Measurements on NdNa5(WO4)4 (I41/a, tetragonal) yield a refractive index of 1.75.
Measurements on GaP (F-43m, zincblende, at photon energy near the band gap, 300 K) yield a refractive index of 3.452.
Measurements on SiO2 (amorphous, at 1529.52 nm, glass) yield a refractive index of 1.4443.
Measurements on KIO4 (at 589 nm, in the basal plane, 298 K) yield a refractive index of 1.6205.
Measurements on InAs (film, at 15000 nm) yield a refractive index of 3.2.
By experiment, one obtains for LiI (Fm-3m, at 470 nm, NaCl type) a refractive index of 1.96.
Measurements on Ca2SiO4(H2O) (at 589 nm, middle principal value) yield a refractive index of 1.62.
Measurements on Na2B4O7(H2O)10 (at 486 nm, borax, least principal value) yield a refractive index of 1.4517.
Measurements on RbF (at 589 nm, cubic) yield a refractive index of 1.396.
By experiment, one obtains for Al2O3 (at 589 nm, α (corundum), single value) a refractive index of 1.765.
Measurements on NaFePO4 (at 589 nm, least principal value) yield a refractive index of 1.676.
By experiment, one obtains for Fe2(TeO3)3(H2O)2 (P-1, at 589 nm, emmonsite, greatest principal value) a refractive index of 2.1.
Measurements on K2Fe(SO4)2(H2O)6 (at 656 nm, greatest principal value) yield a refractive index of 1.4947.
Measurements on AlO(OH) (at 589 nm, boehmite, single value for anisotropic crystal) yield a refractive index of 1.65.
By experiment, one obtains for Ca(VO3)2(H2O)4 (P-1, at 589 nm, rossite, least principal value) a refractive index of 1.72.
By experiment, one obtains for YbF3 (at 589 nm, greatest principal value) a refractive index of 1.595.
By experiment, one obtains for Ca3Cr2Si3O12 (at 589 nm, uvarovite) a refractive index of 1.87.
By experiment, one obtains for NH4I (at 656 nm, cubic) a refractive index of 1.6938.
By experiment, one obtains for BaZnF4 (at 530 nm, along b) a refractive index of 1.499.
By experiment, one obtains for Sb2S3 (Pnma, at 589 nm, D5_8 type, middle principal value) a refractive index of 4.37.
By experiment, one obtains for BeAl2O4 (Pnma, at 589 nm, chrysoberyl, alexandrite variety, Cr-bearing, middle principal value) a refractive index of 1.748.
By experiment, one obtains for Na2SiO3(H2O)8 (at 589 nm, middle principal value) a refractive index of 1.463.
Measurements on BaTiO3 (long-wavelength electronic limit n_inf, extrapolated, in the basal plane) yield a refractive index of 2.277.
Measurements on ZnCO3 (at 589 nm, smithsonite, least principal value) yield a refractive index of 1.621.
By experiment, one obtains for SrWO4 (I41/a, at 546.1 nm, scheelite, in the basal plane) a refractive index of 1.8696.
Measurements on BaCrO4 (Pnma, at 589 nm, greatest principal value) yield a refractive index of 1.96.
Measurements on BaAl2O4(H2O)1 (at 589 nm, isometric) yield a refractive index of 1.644.
Measurements on K2S2O6 (P321, at 589 nm, K1_1 type, along c) yield a refractive index of 1.5153.
Measurements on Sb2O3 (valentinite, biaxial crystal) yield a refractive index of 2.35.
By experiment, one obtains for HfSi2 (film, at 193.7 nm, polycrystalline film) a refractive index of 1.02.
Measurements on CaCO3 (R-3c, at 396 nm, calcite, relative to air, along c) yield a refractive index of 1.4978.
Measurements on Ca2Mg5Si8O22(OH)2 (at 589 nm, tremolite, single listed value) yield a refractive index of 1.61.